Measured properties

## Dy (273 to 373 K)
Lab-measured results
thermal conductivity: 10 W/(m K)

## TiN (bulk sample)
Lab-measured results
thermal conductivity: 15 W/(m K)

## Cu (Fm-3m, fcc, commercial purity (Cu-ETP, -FRHC, -OF), 573 K)
Lab-measured results
thermal conductivity: 377 W/(m K)

## Pu0.973Ga0.027 (δ, 773 K)
Lab-measured results
thermal conductivity: 21.26 W/(m K)

## SnS (polycrystal, mechanically alloyed and spark plasma sintered, 873 K)
Lab-measured results
thermal conductivity: 0.5 W/(m K)

## K2Cr2O7 (perpendicular to main crystal axis, 273 K)
Lab-measured results
thermal conductivity: 2.1 W/(m K)

## Nb (673 K)
Lab-measured results
thermal conductivity: 59.33 W/(m K)

## SiO2 (quartz, along c, 366 K)
Lab-measured results
thermal conductivity: 9.2 W/(m K)

## V (298 K)
Lab-measured results
thermal conductivity: 31 W/(m K)

## Si (4e+14 carriers per cm³, P-doped, 273 K)
Lab-measured results
thermal conductivity: 150 W/(m K)

## CaCO3 (calcite, mineral cement in sandstone, 293 K)
Lab-measured results
thermal conductivity: 3.3 W/(m K)

## Y2O3 (cubic)
Lab-measured results
thermal conductivity: 13.4 W/(m K)

## CaF2 (crystal 2 of 2, 848 K)
Lab-measured results
thermal conductivity: 2.8 W/(m K)

## SiO2 (quartz, in the basal plane, 533 K)
Lab-measured results
thermal conductivity: 3.72 W/(m K)

## Mg (P63/mmc, hcp, 773 K)
Lab-measured results
thermal conductivity: 133.76 W/(m K)

## SiO2 (amorphous, transparent silica glass, 400 K)
Lab-measured results
thermal conductivity: 1.509 W/(m K)

## Mg0.2Co0.2Ni0.2Cu0.2Zn0.2O (Fm-3m, film, rock salt, epitaxial single-crystal film on MgO, tetragonally distorted)
Lab-measured results
thermal conductivity: 2.9 W/(m K)

## TiO2 (typical value, 873.2 K)
Lab-measured results
thermal conductivity: 3.7 W/(m K)

## LiCaAlF6 (P-31c, colquiriite, Cr3+-doped laser crystal)
Lab-measured results
thermal conductivity: 5.1 W/(m K)

## La2Zr2O7 (pyrochlore, 1273 K)
Lab-measured results
thermal conductivity: 1.56 W/(m K)

## Cu (oxygen free, 99.9% pure, 293 K)
Lab-measured results
thermal conductivity: 407 W/(m K)

## Pb (polycrystal, 500 K)
Lab-measured results
thermal conductivity: 32 W/(m K)

## SiO2 (hexagonal, in the basal plane, 298 K)
Lab-measured results
thermal conductivity: 6.8 W/(m K)

## SiO2 (quartz, normal conditions, along c)
Lab-measured results
thermal conductivity: 12 W/(m K)

## BiCuSeO (local value of matrix phase in spark-plasma-sintered composite with 0.4 wt% reduced graphene oxide)
Lab-measured results
thermal conductivity: 1.21 W/(m K)

## Au0.687Ag0.313 (293 K)
Lab-measured results
thermal conductivity: 75 W/(m K)

## Nb2Al
Lab-measured results
thermal conductivity: 11.8 W/(m K)

## Cu (moderate temperatures, up to 400 F)
Lab-measured results
thermal conductivity: 394.6 W/(m K)

## Sb (293 K)
Lab-measured results
thermal conductivity: 23 W/(m K)

## AlN (ceramic, sintered with 3% YF3 additive, 1600 C for 48 h)
Lab-measured results
thermal conductivity: 240 W/(m K)

## Ba8Ga16Ge30 (clathrate, 900 K)
Lab-measured results
thermal conductivity: 1.25 W/(m K)

## GeTe (rhombohedral, total, p-type with high carrier concentration, 300 K)
Lab-measured results
thermal conductivity: 8 W/(m K)